Researchers measured CaCO3 (calcite, isotropic polycrystal average) and found that its longitudinal speed of sound is 6.53 km/s. Researchers measured Y3Al5O12 (along [001]) and found that its longitudinal speed of sound is 8.56 km/s. When MgSiO3 (orthorhombic perovskite, direction given as direction cosines to a, b, c, along [-0.0591 -0.9894 0.1324], 298 K) is measured, the longitudinal speed of sound is 11.17 km/s. Researchers measured GaSb (F-43m, zincblende, along [001], 300 K) and found that its longitudinal speed of sound is 3.9681 km/s. When Hg2Cl2 (tetragonal, isotropic Hill average from single-crystal constants, 298 K) is measured, the longitudinal speed of sound is 2.043 km/s. Researchers measured AgCl (Fm-3m, rock salt, Hill average of single-crystal constants, 293 K) and found that its longitudinal speed of sound is 3.132 km/s. Researchers measured Na0.71Ca0.29Al1.29Si2.71O8 (plagioclase, along [110]) and found that its longitudinal speed of sound is 6.67 km/s. When CaO (Fm-3m, rock salt, Hill average of single-crystal constants, 298 K) is measured, the longitudinal speed of sound is 8.118 km/s. When SrCl2 (Fm-3m, fluorite, isotropic Hill average from single-crystal constants, 300 K) is measured, the longitudinal speed of sound is 4.152 km/s. Researchers measured MgAl5.2O8.8 (Fd-3m, spinel, along [110]) and found that its longitudinal speed of sound is 10.296 km/s. Researchers measured Ni2GeO4 (Fd-3m, polycrystal, spinel) and found that its longitudinal speed of sound is 7.14 km/s. When TiB2 (ceramic, sample density 4.36 g/cm3) is measured, the longitudinal speed of sound is 10.79 km/s. Researchers measured (Mg0.48Fe0.52)2SiO4 (hortonolite) and found that its longitudinal speed of sound is 7.21 km/s. Researchers measured LiIO3 (hexagonal, Hill average from single-crystal elastic constants, 293 K) and found that its longitudinal speed of sound is 3.735 km/s. Researchers measured Y3Al5O12 (along [100]) and found that its longitudinal speed of sound is 8.53 km/s. When KMg3AlSi3O10(OH)2 (phlogopite, sample of density 2.80 g/cm3, along [110]) is measured, the longitudinal speed of sound is 8.03 km/s.